compound, source, unit cell
"PdTe1.08 (P63/mmc, NiAs type)", lab-measured, "a = 4.135 Å, c = 5.647 Å"
"BiFe0.8Co0.2O3 (R3c, film, 300 K)", lab-measured, "a = 5.58 Å, c = 13.8 Å"
"La0.8Ca0.15Ag0.05MnO3 (ceramic, orthorhombic perovskite)", lab-measured, "a = 5.458 Å, b = 7.745 Å, c = 5.501 Å"
"Al3Ge2NiY3 (P-62m, ordered Fe2P-type variant)", lab-measured, "a = 6.948 Å, c = 4.157 Å"
Ca(Gd0.5Ta0.5)O3 (monoclinic), lab-measured, "a = 4.03 Å, b = 4.04 Å"
"Ca5(SiO4)2F2 (reinhardbraunsite (humite group), P2_1/b, synthetic F end member)", lab-measured, "a = 5.046 Å, b = 11.492 Å, c = 8.777 Å"
Ca4Si2O7(OH)2 (rustumite), lab-measured, "a = 7.62 Å, b = 18.55 Å, c = 15.51 Å"
Tb (293 K), lab-measured, "a = 3.6 Å, c = 5.69 Å"
Pb5Sb6S14, lab-measured, a = 28.37 Å
"Fe2O3 (R-3c, powder, hematite, hydrothermal, annealed at 673 K, 36 nm crystallites, 0.35% water loss)", lab-measured, "a = 5.039 Å, c = 13.76 Å"
K10Zn4Ge4S17 (cubic), lab-measured, a = 9.817 Å
"V2O3 (undoped, along c)", lab-measured, c = 14.003 Å
"Ni1.81Co0.22Mn1.45In0.52 (tetragonal martensite, martensite, face-centred cell with a = b, 298 K)", lab-measured, "a = 5.6 Å, c = 6.8 Å"
Cr18Mo42Ni40 (P-phase), lab-measured, "a = 9.07 Å, b = 16.98 Å, c = 4.75 Å"
"MnF2 (P42/mnm, rutile, 298 K)", lab-measured, a = 4.885 Å
"NpN (Fm-3m, B1)", lab-measured, a = 4.899 Å
"Ca3SiO5 (powder, T1, triclinic, pseudo-orthohexagonal average cell)", lab-measured, "a = 12.307 Å, b = 7.041 Å, c = 25.097 Å"
TmOBr, lab-measured, "a = 3.806 Å, c = 8.288 Å"
"Fe3Si (Fm-3m, BiF3 type)", lab-measured, a = 5.651 Å
"FeGa3 (P-4n2, CoGa3 type)", lab-measured, "a = 6.25 Å, c = 6.58 Å"
Mo2Zr (cubic), lab-measured, a = 7.59 Å
"Cu2FeSiS4 (wurtz-stannite, 300 K)", lab-measured, "a = 7.404 Å, b = 6.411 Å, c = 6.14 Å"
EuEr2Te4 (rhombohedral EuEr2Te4 type), lab-measured, "a = 7.71 Å, c = 11.87 Å"
"Ca5(SiO4)2(SO4) (orthorhombic, axis setting with a = 1018 pm)", lab-measured, b = 15.398 Å